Laboratory data

Q: What unit cell has been measured for CsNO3 (Pm-3m, cubic B2, high-temperature phase above 151.5 C)?
A: a = 4.49 Å.

Q: What unit cell has been measured for ZnSO4(H2O)6 (monoclinic)?
A: a = 9.98 Å, b = 7.25 Å, c = 24.28 Å.

Task: give the experimental result for SrB2Si2O8 (danburite type).
Answer: unit cell a = 8.19 Å, b = 7.93 Å, c = 8.93 Å

Q: What unit cell has been measured for TbCo2.8Ga2.2 (HoNi2.6Ga2.4 type)?
A: a = 8.83 Å, c = 4.06 Å.